Laboratory data

compound & method & density [g/cm³] \\
\hline
SbSeI (Pnma, 298 K) & experiment & 5.88 \\
Na2Fe5(Si8O22)(OH)2 (riebeckite) & experiment & 3.3 \\
CoF2 & experiment & 4.43 \\
IrAl & experiment & 13.709 \\
CsGa(SO4)2(H2O)12 (alum) & experiment & 2.113 \\
GaTe & experiment & 5.44 \\
BaSi2O4(OH)2(H2O)2 (P21/c, krauskopfite, calculated from X-ray cell) & experiment & 3.06 \\
KIO4 & experiment & 3.62 \\